As measured, Lu3Al5O12 (Ia-3d, garnet, approximate, about 0.6% Nd-doped) is found to have a refractive index of 1.8.
As measured, SiC (at 589.3 nm) is found to have a refractive index of 2.652.
As measured, CaSO4(H2O)2 (gypsum, orientation-averaged, visible, relative to air) is found to have a refractive index of 1.52.
CaTiO3 (at 589 nm, perovskite, mean index, doped synthetic) was studied experimentally, and its refractive index equals 2.4.
TiO2 (I41/amd, anatase, visible light, approximate average value) was studied experimentally, and its refractive index equals 2.5.
As measured, Ni(NH3)4(SCN)2 (greatest principal value) is found to have a refractive index of 1.674.
GeSb2Te4 (Fm-3m, film, at 650 nm, rock salt) was studied experimentally, and its refractive index equals 3.6.
As measured, Al2O3 (R-3c, at 590 nm, corundum, ruby, along c) is found to have a refractive index of 1.762.
Al2O3 (R-3c, at 589 nm, corundum, synthetic, least principal value) was studied experimentally, and its refractive index equals 1.762.
As measured, PbO (at 670.8 nm, litharge, along c) is found to have a refractive index of 2.54.
As measured, ZrS2 (at 589 nm, middle principal value) is found to have a refractive index of 3.14.
Zn (at 1650.9 nm, in the basal plane) was studied experimentally, and its refractive index equals 1.4469.